[measured] TiO2 (ceramic, 293 to 1273 K): linear thermal expansion coefficient = 8.7 10⁻⁶/K
[measured] Pd (Fm-3m, fcc, 773 K): linear thermal expansion coefficient = 12.4 10⁻⁶/K
[measured] VC: linear thermal expansion coefficient = 7.3 10⁻⁶/K
[measured] CoO (298 to 623 K): linear thermal expansion coefficient = 15 10⁻⁶/K
[measured] HgTe (F-43m, zinc blende, 77 to 300 K): linear thermal expansion coefficient = 4 10⁻⁶/K
[measured] Al2O3 (sapphire): linear thermal expansion coefficient = 7.3 10⁻⁶/K
[measured] Au0.798Pt0.202 (composition converted from wt%, 1073 K): linear thermal expansion coefficient = 14.61 10⁻⁶/K
[measured] Pb (commercial purity (chemical lead), 183 to 292 K): linear thermal expansion coefficient = 26.5 10⁻⁶/K